Laboratory data

- AlPS4 (AlPS4 type, orthorhombic): unit cell (experimental) a = 5.61 Å, b = 5.67 Å, c = 9.05 Å
- BiFeO3 (perovskite, bulk, pseudocubic perovskite cell): unit cell (experimental) a = 3.96 Å
- La1.85Ba0.15CuO4 (I4/mmm, K2NiF4 type): unit cell (experimental) a = 3.8 Å, c = 13.36 Å
- YFeB4 (YCrB4 type, 298 K): unit cell (experimental) a = 5.91 Å, b = 11.4 Å, c = 3.41 Å
- LuFeO3 (powder, perovskite): unit cell (experimental) a = 5.22 Å, b = 5.55 Å, c = 7.56 Å
- CoSO4 (powder, low-temperature orthorhombic, NiSO4 type, 298 K): unit cell (experimental) a = 5.19 Å, b = 7.86 Å, c = 6.52 Å
- Ni48Mn39In11Si2 (Pm-3m, polycrystal, B2, as-spun ribbon, 298 K): unit cell (experimental) a = 2.99 Å
- Ni0.7Fe2.3O4 (Fd-3m, powder, spinel): unit cell (experimental) a = 8.35 Å
- SiO2 (α-tridymite, monoclinic): unit cell (experimental) a = 18.52 Å, b = 4.98 Å, c = 23.79 Å
- Y3Co0.5SnS7 (hexagonal): unit cell (experimental) a = 9.61 Å, c = 6.19 Å
- SiO2 (coesite): unit cell (experimental) a = 7.2 Å, c = 7.2 Å
- Sc3Co2Ge3 (Hf3Ni2Si3 type): unit cell (experimental) a = 4.08 Å, b = 9.93 Å, c = 13.24 Å
- Se (α-Se monoclinic): unit cell (experimental) a = 9.06 Å, b = 9.07 Å
- Nb4Fe2N (Fd-3m, eta (filled Ti2Ni type)): unit cell (experimental) a = 11.33 Å
- LiAlSiO4 (eucryptite, natural mineral): unit cell (experimental) a = 13.49 Å, c = 9.02 Å
- YBa2Cu3O7 (orthorhombic, oxygen content about 7): unit cell (experimental) a = 3.82 Å, b = 3.88 Å, c = 11.67 Å
- Be (Im-3m, β, bcc, high-temperature phase, stable above 1523 K): unit cell (experimental) a = 2.55 Å
- MgSiO3 (orthorhombic perovskite, quenched from high pressure, multiphase sample): unit cell (experimental) c = 6.92 Å
- NH4CN (P42/mcm, tetragonal): unit cell (experimental) a = 4.17 Å, c = 7.62 Å
- Li4Ti5O12 (Fd-3m, spinel, approximate value): unit cell (experimental) a = 8.36 Å
- La0.7Ca0.3CrO3 (powder, orthorhombic GdFeO3 type): unit cell (experimental) a = 5.46 Å, b = 5.44 Å, c = 7.69 Å
- CaO (cF8): unit cell (experimental) a = 4.8 Å
- Ca10(SiO4)3(SO4)3Cl2 (chlorellestadite, hexagonal): unit cell (experimental) a = 9.69 Å
- Gd2Ni7 (R-3m, Gd2Co7 type): unit cell (experimental) a = 4.96 Å, c = 36.36 Å